Values from experiment

According to lab measurements, RbI (Fm-3m, rock-salt, 300 K) has an elastic constant C11 of 25.6 GPa.

According to lab measurements, TiN (film, cubic, epitaxial single-crystal film on MgO(001)) has an elastic constant C11 of 625 GPa.

According to lab measurements, KI (fcc, isothermal, converted from adiabatic, 300 K) has an elastic constant C11 of 26.16 GPa.

In the laboratory, CdS (hexagonal) shows an elastic constant C11 of 90.7 GPa.